formula, source, refractive index
"CaAl2Si3O10(H2O)3 (at 589 nm, scolecite, single value)", experimental, 1.5
"Na2CaSiO4 (at 589 nm, 298 K)", experimental, 1.6